- Sc (zone-refined bar, 295.15 K): resistivity (measured) 61 μΩ cm
- Cu (conductivity, annealed standard, 298 K): resistivity (measured) 1.724 μΩ cm
- Tc (273 K): resistivity (measured) 16.7 μΩ cm
- Zn (hcp, 293 K): resistivity (measured) 6.3 μΩ cm
- Sr (800 K): resistivity (measured) 35.6 μΩ cm
- Tl (conductivity, pure, 371.7 K): resistivity (measured) 24.7 μΩ cm
- Ni (800 K): resistivity (measured) 34.2 μΩ cm
- Ba (99.5% purity, 700 K): resistivity (measured) 130 μΩ cm
- Nb3Al (1233 K): resistivity (measured) 141 μΩ cm
- TaC0.96: resistivity (measured) 42.1 μΩ cm
- WSi2 (film): resistivity (measured) 31 μΩ cm
- Cu (473 K): resistivity (measured) 2.93 μΩ cm
- Ca (under normal conditions): resistivity (measured) 3.42 μΩ cm
- Zn (approximate value, technical metal, 293 K): resistivity (measured) 6.3 μΩ cm
- Ru (residual resistivity subtracted, 500 K): resistivity (measured) 13.2 μΩ cm
- ZrN (fcc): resistivity (measured) 13.6 μΩ cm
- Ca70Al30 (amorphous, metallic glass, approximate, low temperature (up to 25 K)): resistivity (measured) 310 μΩ cm
- Th (293 K): resistivity (measured) 14.2 μΩ cm
- Sc (293 K): resistivity (measured) 61.1 μΩ cm
- As (273 K): resistivity (measured) 36 μΩ cm
- Sb (electrical conductivity): resistivity (measured) 41.7 μΩ cm
- Cr (293 K): resistivity (measured) 12 μΩ cm
- C (P63/mmc, graphite, in the basal plane, 298 K): resistivity (measured) 40 μΩ cm
- Pd (electrical conductivity, 293 K): resistivity (measured) 9.8 μΩ cm